MoSe2 (monolayer) | lab-measured | electron mass 0.8 m_e
PbTe (Fm-3m, rocksalt, L valley, longitudinal, 300 K) | lab-measured | electron mass 0.22 m_e
In2O3 | lab-measured | electron mass 0.3 m_e
CdSb (density-of-states) | lab-measured | electron mass 0.15 m_e